Values from experiment

| compound | heat of adsorption [kcal/mol], measured |
|---|---|
| Ni ((110) face, low coverage, dissociative adsorption, for H2) | 22 |